Researchers measured TiO2 (P42/mnm, rutile, weighted mean over directions) and found that its electronic permittivity is 7.4.
Researchers measured Ta2O5 (from refractive index squared) and found that its electronic permittivity is 4.8.